According to lab measurements, Co2MnGe0.75Ga0.25 (Fm-3m, L2_1) has a Curie temperature of 895 K.

In the laboratory, FeGe (P213, film, B20, helimagnetic ordering, strained film on MgO(001), low-Tc growth series) shows a Curie temperature of 280 K.

In the laboratory, CsMn2(CN)6(H2O)0.5 (ferrimagnetic ordering) shows a Curie temperature of 31 K.

According to lab measurements, LaCo4B (P6/mmm, CeCo4B type) has a Curie temperature of 431 K.

According to lab measurements, La0.75Sr0.25MnO3 (perovskite) has a Curie temperature of 348 K.

In the laboratory, Fe2.33N (ε) shows a Curie temperature of 275 K.

In the laboratory, MnB (crystalline, not amorphous) shows a Curie temperature of 530 K.

According to lab measurements, HoN (Fm-3m, ceramic, NaCl type, approximate, from resistivity discontinuity) has a Curie temperature of 15 K.

According to lab measurements, Lu6Fe23 has a Curie temperature of 471 K.

According to lab measurements, BaNi2Ga7Fe9O27 (P63/mmc, W-type) has a Curie temperature of 418 K.

According to lab measurements, Tm has a Curie temperature of 35 K.

According to lab measurements, Ba2Ni2Fe12O22 (R-3m, Y-type hexaferrite) has a Curie temperature of 660 K.

According to lab measurements, Zn0.944Mn0.056GeP2 (insulating, sealed ampoule growth) has a Curie temperature of 312 K.

According to lab measurements, ErRh4B4 (tetragonal, at reentrant superconducting to normal transition, zero field) has a Curie temperature of 0.9 K.

According to lab measurements, Co1.2Fe0.8P (approximate) has a Curie temperature of 407 K.

According to lab measurements, CaCu3Fe2Os2O12 (A- and B-site-ordered perovskite, ferrimagnet, approximate) has a Curie temperature of 580 K.